Reported measurements

Fe (fcc, for C) by measurement -> activation energy of diffusion 131 kJ/mol
W (self-diffusion, for W) by measurement -> activation energy of diffusion 585 kJ/mol
Fe (Fm-3m, austenite (fcc), for V) by measurement -> activation energy of diffusion 264 kJ/mol
Er (for Er, in the basal plane, 1475 to 1684 K) by measurement -> activation energy of diffusion 302 kJ/mol
Ti (polycrystal, β, second term (Q2) of two-exponential fit, for Nb, 1273 to 1923 K) by measurement -> activation energy of diffusion 164.5 kJ/mol
Ni (lattice self-diffusion, for Ni) by measurement -> activation energy of diffusion 284 kJ/mol
Au (first term of two-exponential fit, for Au, 603 to 1333 K) by measurement -> activation energy of diffusion 164.3 kJ/mol
Ta (for Ta, 1261 to 2893 K) by measurement -> activation energy of diffusion 423.6 kJ/mol
Ba2YCu3O6.9 (orthorhombic, chemical diffusion, approximate, same for x = 0.1-0.7 in O(7-x), for O) by measurement -> activation energy of diffusion 115 kJ/mol
Sb (for Sb) by measurement -> activation energy of diffusion 165 kJ/mol
Th (Im-3m, β (bcc), for N) by measurement -> activation energy of diffusion 71 kJ/mol
Fe0.9847Cr0.0153 (polycrystal, for Fe, 1223 to 1473 K) by measurement -> activation energy of diffusion 283.1 kJ/mol